[measured] Pd (99.99%, vacuum annealed 3 h at 1300 C, 873 K): Vickers hardness = 28 kgf/mm²